Laboratory data

[lab-measured] Co2ZrAl (Fm-3m, L2_1): saturation moment per atom = 0.152 μB
[lab-measured] CePd2Si (Pnma, Fe3C type): saturation moment per atom = 0.275 μB
[lab-measured] Zn0.1Ni0.9Fe2O4 (Fd-3m, spinel, low temperature): saturation moment per atom = 0.414 μB
[lab-measured] Ba3Ni2Fe24O41 (P63/mmc, Z-type hexaferrite, 0 K): saturation moment per atom = 0.351 μB